Measured properties

formula & method & work function [eV] \\
\hline
Al (W0 in W = W0 + alpha T, extrapolated to 0 K) & experiment & 4.2 \\
GdB4.03 (effective work function, congruently vaporizing composition, 1700 K) & experiment & 3.27 \\
W ((110) face) & experiment & 5.5 \\
Ti & experiment & 4.09 \\